Experimental results

| compound | resistivity [μΩ cm], measured |
|---|---|
| Cu (pure, wrought) | 1.67 |
| TaSi2 (approximate value) | 70 |
| Zn (295 K) | 5.94 |
| La | 62.5 |
| Ru (P63/mmc, hcp, along c, 1600 K) | 38.5 |
| Cu0.977Re0.023 (film, as-deposited sputtered film, 150 nm thick) | 6.41 |
| Al (given as conductivity, 298 K) | 2.63 |
| Mo (2200 K) | 59.2 |
| Ti (273 K) | 43.5 |
| Pd (Fm-3m, fcc, 273 K) | 9.93 |
| Sn (conductivity, 298 K) | 11 |
| VAl6 | 40.3 |
| NbSi2 (film, co-sputtered thin film, 298 K) | 70 |
| Bi (in the basal plane, 273 K) | 99 |
| Ag (300 K) | 1.6 |
| Os (hexagonal, 298 K) | 8.9 |
| Rb (residual resistivity subtracted, 295 K) | 12.5 |
| UAl3 (Pm-3m, AuCu3 type, 300 K) | 205 |
| Pb (99.94% pure, 293 K) | 20.7 |
| Pd0.503Ag0.497 | 30.3 |
| Gd0.56Ti0.44 (amorphous, 298 K) | 137 |
| Mo (bcc, 1798 K) | 47.2 |
| Pb (298 K) | 18.9 |
| Cu (hard-drawn, commercial purity, 293 K) | 1.771 |